Laboratory data

Researchers measured Fe(OH)2 (P-3m1, CdI2 type, relative to metallic Fe, for Fe, 90 K) and found that its isomer shift is 1.2 mm/s. Researchers measured NpCl4 (relative to NpO2, for Np, 77 K) and found that its isomer shift is 1.7 mm/s. Researchers measured SnO (film, α, relative to BaSnO3; annealed at 200 C, film also contains SnO2, for Sn, 295 K) and found that its isomer shift is 2.7 mm/s. When FeNb0.5W0.5O4 (Fe3+ doublet, relative to Rh matrix, for Fe, 77 K) is measured, the isomer shift is 0.41 mm/s.